Measured properties

## Ti (Im-3m, β, below about 1200 C, for W)
Experimental results
diffusion prefactor D0: 0.0036 cm²/s

## ZrSiO4 (I41/amd, zircon, for Pb)
Experimental results
diffusion prefactor D0: 1100 cm²/s

## Mg (P63/mmc, polycrystal, hcp, for Mg, 741 to 824 K)
Experimental results
diffusion prefactor D0: 1 cm²/s

## Fe (polycrystal, α, paramagnetic, for Co, 1073 to 1177 K)
Experimental results
diffusion prefactor D0: 118 cm²/s

## Ge (for Sn)
Experimental results
diffusion prefactor D0: 150 cm²/s

## Ni (tritium, for H, 673 to 1273 K)
Experimental results
diffusion prefactor D0: 0.0043 cm²/s

## Fe (fcc, interstitial diffusion, for C)
Experimental results
diffusion prefactor D0: 0.23 cm²/s

## Ge (for Ga, 973 to 1173 K)
Experimental results
diffusion prefactor D0: 20 cm²/s

## Al (for H)
Experimental results
diffusion prefactor D0: 0.42 cm²/s

## Si (low dopant concentration, for Bi)
Experimental results
diffusion prefactor D0: 1030 cm²/s

## Ag (tracer, for Sn)
Experimental results
diffusion prefactor D0: 0.26 cm²/s

## Fe2O3 (polycrystal, α, oxygen pressure 0.16 atm, for O, 1173 to 1523 K)
Experimental results
diffusion prefactor D0: 2 cm²/s

## Ni (protium, absence of trapping, for H)
Experimental results
diffusion prefactor D0: 0.007 cm²/s

## Ag0.56Au0.44 (for Au)
Experimental results
diffusion prefactor D0: 0.26 cm²/s

## Si (interstitial oxygen, combined data from 540 K to melting point, for O)
Experimental results
diffusion prefactor D0: 0.17 cm²/s

## Zr (for V, 1143 to 1473 K)
Experimental results
diffusion prefactor D0: 0.0076 cm²/s

## Al (polycrystal, for Pb, 773 to 876 K)
Experimental results
diffusion prefactor D0: 50 cm²/s

## Ag (Fm-3m, fcc, self-diffusion, for Ag)
Experimental results
diffusion prefactor D0: 0.4 cm²/s

## Cu (infinite dilution, for Ga)
Experimental results
diffusion prefactor D0: 0.55 cm²/s

## Cu (infinite dilution, for Fe)
Experimental results
diffusion prefactor D0: 1.4 cm²/s

## Ag (for Ag)
Experimental results
diffusion prefactor D0: 0.8 cm²/s

## Ag0.987Pb0.013 (for Ag, 923 to 1123 K)
Experimental results
diffusion prefactor D0: 0.7 cm²/s

## In (for In, in the basal plane, 317 to 417 K)
Experimental results
diffusion prefactor D0: 3.7 cm²/s

## Si (self-interstitial contribution to self-diffusion only, for Si)
Experimental results
diffusion prefactor D0: 940 cm²/s

## SiO2 (amorphous, representative literature value, for Si)
Experimental results
diffusion prefactor D0: 300 cm²/s

## KAlSi3O8 (orthoclase, for Na)
Experimental results
diffusion prefactor D0: 8.9 cm²/s

## Fe (γ, for Fe, 1350 to 1600 K)
Experimental results
diffusion prefactor D0: 1.1 cm²/s

## Zn (240 C to melting point, for Zn, in the basal plane)
Experimental results
diffusion prefactor D0: 0.58 cm²/s

## Ti (α, for Co, in the basal plane, 871 to 1135 K)
Experimental results
diffusion prefactor D0: 0.019 cm²/s

## Ca0.43Na0.57Al1.43Si2.57O8 (plagioclase, for Sr, along perpendicular to [001])
Experimental results
diffusion prefactor D0: 0.0018 cm²/s

## Co0.043Ni0.957 (polycrystal, contains 0.1-0.2% Mg, for Co, 1483 to 1643 K)
Experimental results
diffusion prefactor D0: 0.49 cm²/s

## ThO2 (for Th, 2119 to 2318 K)
Experimental results
diffusion prefactor D0: 0.35 cm²/s